Experimental results

Li2BeSiO4 (Pc, at 589 nm, liberite, least principal value) by measurement -> refractive index 1.622
SiO2 (amorphous, film, e-beam evaporated, no ion beam) by measurement -> refractive index 1.47
NaNO3 (at 589 nm, in the basal plane, 298 K) by measurement -> refractive index 1.587
NaNO3 (at 589 nm, nitratine, in the basal plane, 293 K) by measurement -> refractive index 1.5854
Al2SiO5 (Pnnm, at 589 nm, andalusite, greatest principal value) by measurement -> refractive index 1.643
MgF2 (ceramic, at 2000 nm, Irtran-1) by measurement -> refractive index 1.4
Ca(UO2)2(PO4)2(H2O)7 (at 589 nm, middle principal value) by measurement -> refractive index 1.6
MgO (film) by measurement -> refractive index 1.68
Ge (diamond) by measurement -> refractive index 3.99
CaAl2Si4O12(H2O)4 (at 589 nm, laumontite, greatest principal value) by measurement -> refractive index 1.52
Ca4Al6Si6O25 (at 589 nm, meionite, mean of the principal indices) by measurement -> refractive index 1.58
LiI (Tl- or Eu-doped scintillator) by measurement -> refractive index 1.95